Measured properties

By experiment, one obtains for Ta4.5Si (hexagonal) a formation enthalpy of -32.2 kcal/mol.